Values from experiment

formula, source, refractive index
"LiNbO3 (at 3391.3 nm, grown from congruent melt, Li/Nb = 0.946, along c, 293 K)", lab-measured, 2.1
"KCl (Fm-3m, n infinity, electronic limit, no wavelength)", lab-measured, 1.5
"Na2SiO3 (amorphous, at 589 nm)", lab-measured, 1.5
"NaBi(MoO4)2 (I41/a, at 643.8 nm, scheelite type, along c)", lab-measured, 2.2
"Mg3B7O13Cl (at 589 nm, boracite, single value)", lab-measured, 1.7
"Tl2Fe(SeO4)2(H2O)6 (at 589 nm, greatest principal value)", lab-measured, 1.7
"Pd (Fm-3m, at 579 nm, fcc)", lab-measured, 1.6
"LiAlSi2O6 (at 589 nm, spodumene, greatest principal value)", lab-measured, 1.7
"Ba2NaNb5O15 (at 589 nm, least principal value)", lab-measured, 2.3
"(NH4)4Th(NCS)8(H2O)2 (at 589 nm, middle principal value)", lab-measured, 1.7
"KAlSiO4 (at 589 nm, kaliophyllite, least principal value)", lab-measured, 1.5
"Nb0.67Ti0.33 (at 1000 nm, not annealed)", lab-measured, 2.3
"CuO (at 589 nm, tenorite)", lab-measured, 2.6
Cu (sodium or white light), lab-measured, 0.65
"ZnSO4(H2O)7 (P212121, at 589 nm, orthorhombic, least principal value)", lab-measured, 1.5
"TlCl (Pm-3m, at 730 nm, CsCl type)", lab-measured, 2.2
"BaAl2Si2O8 (at 589 nm, paracelsian, natural mineral, 92 mol% BaAl2Si2O8, least principal value)", lab-measured, 1.6
"Na2Si4O8(OH)2(H2O)4 (P21/c, at 589 nm, makatite, middle principal value)", lab-measured, 1.5
"ZnS (F-43m, at 150 nm, cubic)", lab-measured, 1.4
"CeO2 (film, indicative value, depends on deposition)", lab-measured, 2.2
"MgB4O7(H2O)9 (at 589 nm, along c)", lab-measured, 1.4
SrTiO3 (at 410 nm), lab-measured, 2.6
Si (at 193 nm), lab-measured, 0.96
Mn(ClO4)2(H2O)6 (at 589 nm), lab-measured, 1.5
"NaH2PO4(H2O)2 (at 589 nm, greatest principal value, 298 K)", lab-measured, 1.5
"U(SO4)2(H2O)8 (at 589 nm, middle principal value)", lab-measured, 1.5
"Pb2(SO4)O (at 589 nm, lanarkite, middle principal value)", lab-measured, 2
"Al5Sb3O14(OH)2 (C2/m, at 589 nm, bahianite, middle principal value)", lab-measured, 1.9
"Al (at 550 nm, bulk metal)", lab-measured, 0.76
"AlSb (at 780 nm, p-type, 300 K)", lab-measured, 3.4
"Mg5Fe(PO4)4(H2O)16 (at 589 nm, middle principal value)", lab-measured, 1.6
KCl (at 124 nm), lab-measured, 1.2